Measured properties

CuO (293 K) | measured | thermal conductivity 33 W/(m K)
Ne (solid, 20 K) | measured | thermal conductivity 0.4 W/(m K)
Se (in the basal plane, 80 K) | measured | thermal conductivity 3.6 W/(m K)
SiC (ceramic, hot pressed) | measured | thermal conductivity 79.5 W/(m K)
Ca3Al2Si3O12 (grossularite, 298 K) | measured | thermal conductivity 5.47 W/(m K)
Bi4(SiO4)3 (ceramic, glass-free tape sintered at 900 C) | measured | thermal conductivity 2.82 W/(m K)
Zn (pure, redistilled, cast, 291 K) | measured | thermal conductivity 113 W/(m K)
B4C (ceramic, 10B-enriched, 96% dense, 350 K) | measured | thermal conductivity 20 W/(m K)
Al2O3 (ceramic, α, 99.5% pure, bulk density 3.87 g/cm3, 673 K) | measured | thermal conductivity 12.1 W/(m K)
Sn (superconducting state, typical, depends on purity, 0.6 K) | measured | thermal conductivity 15 W/(m K)
Nb2AlC (ceramic) | measured | thermal conductivity 20 W/(m K)
Cu (273 K) | measured | thermal conductivity 387.7 W/(m K)
Yb0.05Y0.95AlO3 (along c, 100 K) | measured | thermal conductivity 21.2 W/(m K)
Au (Fm-3m, fcc) | measured | thermal conductivity 316 W/(m K)
C (diamond, 76 K) | measured | thermal conductivity 14200 W/(m K)
Cu (373 K) | measured | thermal conductivity 400 W/(m K)
Cu0.676Zn0.324 (composition converted from wt%, 373 K) | measured | thermal conductivity 130 W/(m K)
Ru (500 K) | measured | thermal conductivity 113 W/(m K)
Sr (from fitted correlation, 800 K) | measured | thermal conductivity 28.62 W/(m K)
TiC | measured | thermal conductivity 28.9 W/(m K)
W (commercially pure metal, 293 K) | measured | thermal conductivity 174 W/(m K)
TiN | measured | thermal conductivity 29.3 W/(m K)
Pb (173 K) | measured | thermal conductivity 36.9 W/(m K)
Hf (total, at twice the Debye temperature) | measured | thermal conductivity 23 W/(m K)
Cs2MoO4 (ceramic, hot-pressed or spark plasma sintered pellet, from diffusivity and literature heat capacity, 800 K) | measured | thermal conductivity 0.5 W/(m K)
SiC (ceramic, substrate ceramic) | measured | thermal conductivity 70 W/(m K)
MgO | measured | thermal conductivity 33.9 W/(m K)
Ni (99.94% pure, 93 K) | measured | thermal conductivity 110.48 W/(m K)
Bi (along c, 298 K) | measured | thermal conductivity 6.7 W/(m K)
Cu (pure, 93 K) | measured | thermal conductivity 460 W/(m K)
YCa4O(BO3)3 (along a, 373 K) | measured | thermal conductivity 1.83 W/(m K)
CuBr (F-43m, zincblende, 300 K) | measured | thermal conductivity 1.25 W/(m K)